Researchers measured MnTiO3 (MnTiO3-III (perovskite structure), isothermal, zero-pressure value from 2.4-5 GPa data, derivative assumed 4) and found that its bulk modulus is 227 GPa.
When NaCl (Fm-3m, rock salt, from stiffness constants) is measured, the bulk modulus is 23.91 GPa.
When KCl (Fm-3m, rock salt, adiabatic, 295 K) is measured, the bulk modulus is 18.25 GPa.
Researchers measured CsPbBr3 and found that its bulk modulus is 15.5 GPa.
When CsCl (Pm-3m, CsCl structure) is measured, the bulk modulus is 16.74 GPa.
Researchers measured RbCl (Fm-3m, rocksalt, 293 K) and found that its bulk modulus is 15.6 GPa.
When Al69Zr25Fe6 (Pm-3m, L1_2, 298 K) is measured, the bulk modulus is 103 GPa.
Researchers measured Sn (β) and found that its bulk modulus is 58 GPa.
When BaF2 (polycrystal, cubic, polycrystal average from single-crystal data, 293 K) is measured, the bulk modulus is 57 GPa.
Researchers measured NaCl (Fm-3m, rock salt, adiabatic, from single-crystal elastic constants, 293 K) and found that its bulk modulus is 24 GPa.
When MgSiO3 (enstatite) is measured, the bulk modulus is 107.8 GPa.
Researchers measured TiO2 and found that its bulk modulus is 208 GPa.
Researchers measured C (Fd-3m, polycrystal, diamond, isotropic aggregate average computed from measured single-crystal constants, 300 K) and found that its bulk modulus is 442 GPa.
When BaF2 (Fm-3m, fluorite) is measured, the bulk modulus is 57 GPa.
When Ni2SiO4 (Fd-3m, spinel, isothermal, K' fixed at 4) is measured, the bulk modulus is 227 GPa.
Researchers measured BaF2 (300 K) and found that its bulk modulus is 56.4 GPa.
When NaBr (Fm-3m, NaCl type) is measured, the bulk modulus is 20 GPa.
When Mg1.82Fe0.18SiO4 (olivine, adiabatic, 298 K) is measured, the bulk modulus is 129.5 GPa.
Researchers measured Th (isothermal) and found that its bulk modulus is 54 GPa.
When KC60 (orthorhombic polymer) is measured, the bulk modulus is 40 GPa.
Researchers measured Fe2SiO4 (Fd-3m, ahrensite, adiabatic) and found that its bulk modulus is 220 GPa.
When SiO2 (quartz, isotropic polycrystalline average) is measured, the bulk modulus is 37.9 GPa.
Researchers measured Ba3(B3O6)2 (R3, β) and found that its bulk modulus is 60.6 GPa.
When Ti (α) is measured, the bulk modulus is 114 GPa.